Experimental results

## Fe(UO2)2(AsO4)2(H2O)8 (at 589 nm, metakahlerite, tetragonal)
Measured results
refractive index: 1.643

## NaAlSi3O8 (at 589 nm, albite, mean of principal indices)
Measured results
refractive index: 1.535

## K3PO4
Measured results
refractive index: 1.5

## Na2Mg(SO4)2(H2O)4 (at 589 nm, blödite, least principal value)
Measured results
refractive index: 1.4826

## InAs (at 488 nm, 298 K)
Measured results
refractive index: 4.2

## SrTiO3 (at 434 nm)
Measured results
refractive index: 2.5737

## Ba2NaNb5O15 (at 633 nm)
Measured results
refractive index: 2.22

## SiO2 (C2/c, at 589 nm, coesite, middle principal value)
Measured results
refractive index: 1.6

## In2O3 (at 589 nm, cubic)
Measured results
refractive index: 2.093

## SiO2 (amorphous, at 1529.52 nm, fused silica, 1101 K)
Measured results
refractive index: 1.4535

## SiO2 (film, at 550 nm)
Measured results
refractive index: 1.47

## CaTiSiO5 (at 589 nm, titanite, least principal value)
Measured results
refractive index: 1.9133

## AgGaS2 (at 633 nm, tetragonal (-42m), along c)
Measured results
refractive index: 2.507

## Al2O3 (at 589 nm, corundum, synthetic, least principal value)
Measured results
refractive index: 1.762

## NaCl (at 3800 nm)
Measured results
refractive index: 1.522

## InAs (F-43m, zincblende)
Measured results
refractive index: 3.4

## Au (at 354.3 nm)
Measured results
refractive index: 1.64

## Na2HPO4(H2O)12 (Cc, at 589 nm, monoclinic, greatest principal value)
Measured results
refractive index: 1.437

## ZnSe (at 12000 nm, Kodak Irtran 4)
Measured results
refractive index: 2.394

## GaSb (F-43m, at 1800 nm, zinc-blende)
Measured results
refractive index: 3.82

## NiSeO4(H2O)6 (at 589 nm, tetragonal, single value)
Measured results
refractive index: 1.5393

## CaF2 (polycrystal, at 10000 nm)
Measured results
refractive index: 1.3002

## Sr2B11O16(OH)5(H2O) (at 589 nm, veatchite, greatest principal value)
Measured results
refractive index: 1.62

## AgI (P63mc, at 589 nm, iodyrite, along c)
Measured results
refractive index: 2.22